Measured properties

By experiment, one obtains for KCl a Schottky defect formation energy of 2.3 eV.
By experiment, one obtains for KCl (Fm-3m, rock salt) a Schottky defect formation energy of 2.53 eV.